According to lab measurements, Si3N4 (ceramic, β, sintered reaction-bonded, Y2O3-MgSiN2 additives, lower-purity Si powder, 98.9% dense) has a thermal conductivity of 100 W/(m K).
According to lab measurements, Bi0.700Sb0.300 (373 K) has a thermal conductivity of 8.6 W/(m K).
According to lab measurements, CuFeS2 (lattice part, 298 K) has a thermal conductivity of 8.4 W/(m K).
According to lab measurements, AlN (ceramic, sintered with 3% Sm2O3 additive, 3.37 g/cm3) has a thermal conductivity of 118 W/(m K).
According to lab measurements, SiC (ceramic, sintered, typical value, 298 K) has a thermal conductivity of 71 W/(m K).
In the laboratory, Al (250 K) shows a thermal conductivity of 235 W/(m K).
According to lab measurements, Nb (superconducting state, typical, depends on purity, 0.4 K) has a thermal conductivity of 0.5 W/(m K).
In the laboratory, Sb (194 K) shows a thermal conductivity of 31 W/(m K).
In the laboratory, Al2O3 (packaging material, density 3.70 g/cm3) shows a thermal conductivity of 21 W/(m K).
In the laboratory, Cu (5N purity, RRR about 2000, 293 K) shows a thermal conductivity of 394 W/(m K).
According to lab measurements, Ti (polycrystal, commercially pure, 293 to 373 K) has a thermal conductivity of 16 W/(m K).
In the laboratory, Ag (at STP) shows a thermal conductivity of 427 W/(m K).
In the laboratory, AlN (ceramic, >99.8% pure, 298 K) shows a thermal conductivity of 260 W/(m K).
In the laboratory, Mo (298 K) shows a thermal conductivity of 131 W/(m K).
In the laboratory, Ti (873 K) shows a thermal conductivity of 16 W/(m K).
In the laboratory, TiC (Fm-3m, B1 (NaCl)) shows a thermal conductivity of 33 W/(m K).
In the laboratory, Al6Si2O13 (mullite, along a, 298 K) shows a thermal conductivity of 5.4 W/(m K).
In the laboratory, SiC (cubic, CVD, 1073 K) shows a thermal conductivity of 26 W/(m K).
According to lab measurements, CuInSe2 (I-42d, chalcopyrite, 300 K) has a thermal conductivity of 3.7 W/(m K).
In the laboratory, SiO2 (quartz, along a, 311 K) shows a thermal conductivity of 5.9 W/(m K).
In the laboratory, CoSb3 (polycrystal, nanograined, chemically synthesised, hot-pressed at 600 C, 298 K) shows a thermal conductivity of 4.7 W/(m K).
According to lab measurements, K2Bi8Se13 (β, total, not corrected for radiation loss, 298 K) has a thermal conductivity of 1.3 W/(m K).
According to lab measurements, AgSbTe2 (298 K) has a thermal conductivity of 0.6 W/(m K).
In the laboratory, Mg2Al4Si5O18 (ceramic, cordierite, 298 K) shows a thermal conductivity of 2 W/(m K).